Laboratory data

In the laboratory, SiO2 (powder, zeolite ZSM-12) shows a unit cell of a = 24.863 Å, b = 5.012 Å, c = 24.328 Å. In the laboratory, Dy2Fe17N2.8 (P63/mmc, Th2Ni17 type) shows a unit cell of a = 8.64 Å, c = 8.45 Å.